Laboratory data

| compound | shear modulus [GPa], experimental |
|---|---|
| CoO (polycrystal, 298 K) | 72 |
| SnSe | 9.7 |
| Zn (polycrystal, random orientation) | 36.28 |
| ThO2 (ceramic, porosity 1.7%, density 9530 kg/m3, 1573 K) | 38.25 |
| TiC (300 K) | 198 |
| Cu (Fm-3m, polycrystal, fcc) | 47.7 |
| Mg2SiO4 (Imma, polycrystal, wadsleyite, anhydrous, 300 K) | 111.3 |
| Ce (Fm-3m, fcc (A1)) | 12.06 |
| CaO (600 K) | 76.22 |
| Pd (fcc) | 43.6 |
| V (polycrystal, bcc) | 48.1 |
| CsI (Pm-3m, CsCl type, Hill average of measured single-crystal constants, 295 K) | 7.28 |
| Zn (291 K) | 34.3 |
| UO2 (Fm-3m, ceramic, fluorite, corrected to full density, 300 K) | 82.2 |
| NbC (298 K) | 214 |
| Ge (isotropic-solid value) | 56.4 |
| Ti3AlCN (312 MAX phase) | 137 |
| GaAs (F-43m, zincblende, on (111) plane, derived from elastic constants, along in (111) plane) | 41.57 |
| SiO2 (amorphous, fused quartz, 298 K) | 31.1 |
| Mg2SiO4 (ringwoodite) | 119 |
| W (Im-3m, bcc) | 163 |
| Nd (298 K) | 15 |
| Cu (291 K) | 45 |
| Ti (polycrystal, annealed, commercial purity) | 46 |